{"formula": "Fe2VSi (approximate, coincides with structural transition)", "source": "measured", "Néel temperature [K]": 123}
{"formula": "KMn0.98Ni0.02F3", "source": "measured", "Néel temperature [K]": 90}
{"formula": "NaMnO2 (C2/m, monoclinic, distorted α-NaFeO2 type, with structural transition to triclinic)", "source": "measured", "Néel temperature [K]": 45}
{"formula": "NiF2 (canted antiferromagnet, weak ferromagnetism)", "source": "measured", "Néel temperature [K]": 73}